[experimental] CaMg(CO3)2 (hexagonal): formation enthalpy = -2315 kJ/mol
[experimental] NiSeO3(H2O)2 (298 K): formation enthalpy = -1109.3 kJ/mol